{"formula": "Bi (printed as conductivity, 273 K)", "source": "lab-measured", "resistivity [μΩ cm]": 108}
{"formula": "Fe (ideal bulk value, residual part excluded, 298 K)", "source": "lab-measured", "resistivity [μΩ cm]": 9.8}